Zn (for Au, along c, 588 to 688 K) | experimental | activation energy of diffusion 124 kJ/mol
Ag (for Ag) | experimental | activation energy of diffusion 192.2 kJ/mol
Hf (β, for N, 2103 to 2383 K) | experimental | activation energy of diffusion 124 kJ/mol
Fe0.2Pd0.8 (polycrystal, for Fe, 1373 to 1523 K) | experimental | activation energy of diffusion 269.6 kJ/mol
Ni0.93W0.07 (chemical interdiffusion, for W, 1273 to 1589 K) | experimental | activation energy of diffusion 305.2 kJ/mol
Mg (for Cd, along c, 733 to 898 K) | experimental | activation energy of diffusion 140.7 kJ/mol
TiH0.9 (γ, for H, 297 to 339 K) | experimental | activation energy of diffusion 28.9 kJ/mol
Mo0.83Cr0.17 (for Cr, 1473 to 1623 K) | experimental | activation energy of diffusion 305 kJ/mol
Co (polycrystal, 1133 K to Curie temperature, for Mn) | experimental | activation energy of diffusion 232.4 kJ/mol
K2Mg2(SO4)3 (langbeinite, 4He, natural mineral, for He) | experimental | activation energy of diffusion 126 kJ/mol
Pt (for Al, 1373 to 1873 K) | experimental | activation energy of diffusion 193.6 kJ/mol
Pr (β, for Ag, 1153 to 1177 K) | experimental | activation energy of diffusion 90 kJ/mol